- Ca6Si6O17(OH)2 (xonotlite, 298 K): formation enthalpy (experimental) -10022 kJ/mol
- NaF (298 K): formation enthalpy (experimental) -569.4 kJ/mol
- FeS (NiAs type, 298 K): formation enthalpy (experimental) -95.3 kJ/mol
- MgSO4(H2O)7 (orthorhombic, 298 K): formation enthalpy (experimental) -3383.6 kJ/mol
- FeS (298 K): formation enthalpy (experimental) -100.4 kJ/mol
- Pd(OH)4 (precipitated, 298 K): formation enthalpy (experimental) -715.9 kJ/mol
- Ag7Tl3S5 (298 K): formation enthalpy (experimental) -315 kJ/mol
- CaMoO4 (298 K): formation enthalpy (experimental) -1541.4 kJ/mol
- SmBr3: formation enthalpy (experimental) -857 kJ/mol
- UO2SO3 (298.15 K): formation enthalpy (experimental) -1661 kJ/mol
- CaCl2 (298 K): formation enthalpy (experimental) -785.8 kJ/mol
- LiClO4 (298 K): formation enthalpy (experimental) -380.7 kJ/mol
- Cs2O2 (298.15 K): formation enthalpy (experimental) -497.87 kJ/mol
- MnCl2(H2O)4 (P21/c, monoclinic): formation enthalpy (experimental) -1690.3 kJ/mol
- LiCl (298 K): formation enthalpy (experimental) -400 kJ/mol
- TlCl3 (298 K): formation enthalpy (experimental) -315.06 kJ/mol
- CsN(NO2)2: formation enthalpy (experimental) -273.55 kJ/mol
- Fe2SiO4 (298 K): formation enthalpy (experimental) -1466.3 kJ/mol
- PbO (yellow): formation enthalpy (experimental) -215 kJ/mol
- CeCl3(H2O)7: formation enthalpy (experimental) -3174 kJ/mol
- KOH (298 K): formation enthalpy (experimental) -425 kJ/mol
- V2O5 (orthorhombic, 298 K): formation enthalpy (experimental) -1550.2 kJ/mol
- VO2 (A (low-temperature), 298 K): formation enthalpy (experimental) -717.56 kJ/mol
- SrH2 (orthorhombic): formation enthalpy (experimental) -180 kJ/mol
- EuCl3(H2O)6 (298 K): formation enthalpy (experimental) -2785 kJ/mol
- Sr3N2: formation enthalpy (experimental) -382 kJ/mol
- Ag2SeO4 (powder, 298 K): formation enthalpy (experimental) -422.51 kJ/mol
- CoSi2 (298 K): formation enthalpy (experimental) -98.8 kJ/mol
- BaCrO4 (298 K): formation enthalpy (experimental) -1429 kJ/mol
- LiNH2 (298 K): formation enthalpy (experimental) -182 kJ/mol
- SrI2 (298.15 K): formation enthalpy (experimental) -561.49 kJ/mol
- Hg2Cl2 (tetragonal): formation enthalpy (experimental) -266 kJ/mol